W (773 K) by measurement -> Young's modulus 378.9 GPa
ZrC (polycrystal, cubic, 293 K) by measurement -> Young's modulus 407 GPa
MoS2 (monolayer, approximate effective value from 2D in-plane stiffness, in the basal plane) by measurement -> Young's modulus 300 GPa
AlN (hexagonal, 293 K) by measurement -> Young's modulus 343 GPa